## K6Ce4(SO4)9(H2O)8 (C2/c, at 591 nm, monoclinic, middle principal value, 298 K)
Lab-measured results
refractive index: 1.558